Reported measurements

Ba3MnTa2O9 (ceramic, perovskite, at 11.4 GHz, annealed in N2) by measurement -> static permittivity 22
BN (ceramic, hot-pressed, at 1 MHz, 298 K) by measurement -> static permittivity 4.15
LiTaO3 (along polarisation direction, along c) by measurement -> static permittivity 47
Al2O3 (R-3c, α, corundum, microwave frequency, along c) by measurement -> static permittivity 11.59
SiC (α, 298 K) by measurement -> static permittivity 9.7
Zr0.648Sn0.352TiO4 (ceramic, alpha-PbO2 type, at 4 GHz) by measurement -> static permittivity 37.1
BaTiO3 (ceramic, laminate, 0.103 mol% Y, 0.10 wt% MnO, 0.1 wt% SiO2 added) by measurement -> static permittivity 2245
LiH3(SeO3)2 (component 22, 298 K) by measurement -> static permittivity 12.9
Pb0.48Ca0.52(Fe0.5Nb0.5)0.95Sn0.05O3 (ceramic, microwave frequency) by measurement -> static permittivity 94.3
BaCO3 (witherite, at about 100 MHz, along a) by measurement -> static permittivity 7.77
BaSnO3 (flux-grown, 298 K) by measurement -> static permittivity 17
Si (amorphous, 298 K) by measurement -> static permittivity 11.7
NaIO4 (I41/a, polycrystal, scheelite structure, 298 K) by measurement -> static permittivity 6.3
ZrTiO4 (ceramic, at 5.3 GHz, 0.5 wt% Hf added) by measurement -> static permittivity 36
CaGa2O4 (ceramic, at microwave frequency, sintered at 1275 C) by measurement -> static permittivity 10.6
InSb by measurement -> static permittivity 17.54
MoO3 (at 1-40 kHz, 298 K) by measurement -> static permittivity 18
Li3BO3 (ceramic, microwave frequency, sintered at 600 C) by measurement -> static permittivity 5
Al2O3 (ceramic, 99.7% pure, at 1 MHz, 298 K) by measurement -> static permittivity 10.3
Sn (gray tin, diamond) by measurement -> static permittivity 24
KH2PO4 (clamped, in the basal plane) by measurement -> static permittivity 44
CeTiTaO6 (ceramic, microwave) by measurement -> static permittivity 46
Ba3Zn7Ti12O34 (ceramic, at 10 GHz) by measurement -> static permittivity 31
Ca0.7Sm0.3Ti0.7Al0.3O3 (ceramic, at microwave frequency) by measurement -> static permittivity 45